Fe (polycrystal, α, paramagnetic, for Mn, 1073 to 1173 K) | measured | diffusion prefactor D0 0.35 cm²/s
Ni0.521Pd0.479 (chemical interdiffusion, for Ni, 900 to 1200 K) | measured | diffusion prefactor D0 0.42 cm²/s